{"formula": "Si (P6/mmm, Si-V (simple hexagonal), to Si-VI)", "source": "experimental", "transition pressure [GPa]": 38}